Experimental results

When Ti (P63/mmc, polycrystal, α (hcp), untextured, approximate, 298 K) is measured, the shear modulus is 42 GPa. Researchers measured Y (low reliability) and found that its shear modulus is 25 GPa. When Ni is measured, the shear modulus is 69 GPa. When Ti2AlN (ceramic) is measured, the shear modulus is 124 GPa. Researchers measured Ba (Im-3m, bcc) and found that its shear modulus is 5 GPa. When Ni82P18 (amorphous, 573 K) is measured, the shear modulus is 38 GPa. Researchers measured Si (film, LPCVD polycrystalline) and found that its shear modulus is 69 GPa. When Ag (wire, 373 K) is measured, the shear modulus is 27 GPa. When Fe (bcc, minimum over crystal directions) is measured, the shear modulus is 60 GPa. When W is measured, the shear modulus is 165 GPa. When Mg2SiO4 (Pnma, olivine, Hill average of single-crystal constants, 298 K) is measured, the shear modulus is 81 GPa. Researchers measured CuZn (Hill average of single-crystal elastic constants, 298 K) and found that its shear modulus is 37 GPa. When Pr is measured, the shear modulus is 13 GPa. When Pt is measured, the shear modulus is 62 GPa. Researchers measured Ti and found that its shear modulus is 44 GPa. Researchers measured Au (maximum over crystal directions, 298 K) and found that its shear modulus is 42 GPa. When La is measured, the shear modulus is 15 GPa. When Ir (0 K) is measured, the shear modulus is 226 GPa. When Fe72.5Ga27.5 (Fm-3m, DO3, along [100]) is measured, the shear modulus is 111 GPa. Researchers measured SiC and found that its shear modulus is 165 GPa. When NaCl (ceramic, cubic, polycrystal average computed from measured single-crystal data, 293 K) is measured, the shear modulus is 15 GPa. Researchers measured CsI (Pm-3m, CsCl type, Hill average of single-crystal elastic constants, 286 K) and found that its shear modulus is 7.4 GPa. When Rh (polycrystal, 293 K) is measured, the shear modulus is 149 GPa. Researchers measured Sn and found that its shear modulus is 21 GPa.